composition	resistivity (lab-measured) [μΩ cm]
Yb (Fm-3m, fcc, 298 K)	29
Os (hexagonal)	9.497
Cr (annealed and electrodeposited, 293 K)	13
Po (beta, 273 K)	44